- NH4N5 (solid): density (measured) 1.52 g/cm³
- Mg2Al4Si5O18 (ceramic, cordierite, high-density grade, zero open porosity): density (measured) 2.5 g/cm³
- KAl3Si3O10(OH)2 (muscovite, approximate, 298 K): density (measured) 2.8 g/cm³
- Li2GeO3 (Cmc21, orthorhombic): density (measured) 3.53 g/cm³
- NaCl (Fm-3m, halite, given as specific gravity): density (measured) 2.16 g/cm³
- CuI (cubic, 298 K): density (measured) 5.67 g/cm³
- NaAlSiO4 (low carnegieite, triclinic, 293 K): density (measured) 2.51 g/cm³
- Si3N4 (P31c, α): density (measured) 3.18 g/cm³